{"formula": "Mg3(PO4)2(H2O)8 (monoclinic, 298 K)", "source": "lab-measured", "density [g/cm³]": 2.17}
{"formula": "ZrCl4 (specific gravity)", "source": "lab-measured", "density [g/cm³]": 2.8}
{"formula": "TlNO3 (form I (stable below 73 C), 273 K)", "source": "lab-measured", "density [g/cm³]": 5.5767}
{"formula": "Nb2Be17", "source": "lab-measured", "density [g/cm³]": 3.276}
{"formula": "PbSO4PbO (monoclinic)", "source": "lab-measured", "density [g/cm³]": 6.92}
{"formula": "Pb5(VO4)3Cl (P63/m, vanadinite)", "source": "lab-measured", "density [g/cm³]": 6.9}
{"formula": "PbO (P4/nmm, tetragonal)", "source": "lab-measured", "density [g/cm³]": 9.334}
{"formula": "Ta2O5 (α (tetragonal), 296 K)", "source": "lab-measured", "density [g/cm³]": 8.37}
{"formula": "SnO2 (cassiterite, average for mineral)", "source": "lab-measured", "density [g/cm³]": 6.9}
{"formula": "Cu2Se (α, cubic)", "source": "lab-measured", "density [g/cm³]": 7.1}
{"formula": "Gd2C3", "source": "lab-measured", "density [g/cm³]": 8.024}
{"formula": "RbV(SO4)2(H2O)12 (alum)", "source": "lab-measured", "density [g/cm³]": 1.915}
{"formula": "Al2Si2O5(OH)4 (kaolinite, specific gravity of natural mineral)", "source": "lab-measured", "density [g/cm³]": 2.6}
{"formula": "Mn7Al4(SO4)2(OH)22(H2O)8 (shigaite)", "source": "lab-measured", "density [g/cm³]": 2.35}
{"formula": "In0.95Sb0.95Zn0.05S0.05 (F-43m, powder, sphalerite, calculated from lattice parameter, 293 K)", "source": "lab-measured", "density [g/cm³]": 5.6745}
{"formula": "Ca5In2Sb6 (theoretical density from unit cell)", "source": "lab-measured", "density [g/cm³]": 4.9}
{"formula": "MgH2", "source": "lab-measured", "density [g/cm³]": 1.4}
{"formula": "W (fibre, from specific gravity)", "source": "lab-measured", "density [g/cm³]": 19.3}
{"formula": "Tl4PbTe3 (tetragonal, calculated from measured lattice parameters)", "source": "lab-measured", "density [g/cm³]": 9.161}
{"formula": "MnCl2", "source": "lab-measured", "density [g/cm³]": 2.93}
{"formula": "Gd3Fe28.4V0.6 (C2/m, powder)", "source": "lab-measured", "density [g/cm³]": 7.991}
{"formula": "SiC (ceramic, hot-pressed with BeO additive)", "source": "lab-measured", "density [g/cm³]": 3.2}
{"formula": "NH4I (Fm-3m, rock-salt)", "source": "lab-measured", "density [g/cm³]": 2.5}
{"formula": "MgAl2(PO4)2(OH)2 (lazulite)", "source": "lab-measured", "density [g/cm³]": 3.09}
{"formula": "FeSbS (P21/c, gudmundite, calculated from X-ray cell)", "source": "lab-measured", "density [g/cm³]": 6.95}
{"formula": "Al6Si2O13 (Pbam, mullite)", "source": "lab-measured", "density [g/cm³]": 3.156}
{"formula": "HfSi2 (Cmcm, ZrSi2 type)", "source": "lab-measured", "density [g/cm³]": 8.02}
{"formula": "V3O7 (C2/c)", "source": "lab-measured", "density [g/cm³]": 3.61}
{"formula": "PtI2 (P21/c)", "source": "lab-measured", "density [g/cm³]": 7.65}
{"formula": "CoGe1.5S1.5 (R3, skutterudite-type, ordered anions, 298 K)", "source": "lab-measured", "density [g/cm³]": 5.57}
{"formula": "Na3AlF6 (cubic, high-temperature cubic form)", "source": "lab-measured", "density [g/cm³]": 2.77}
{"formula": "Mg6Al2(CO3)(OH)16(H2O)4 (hydrotalcite, measured specific gravity)", "source": "lab-measured", "density [g/cm³]": 2.06}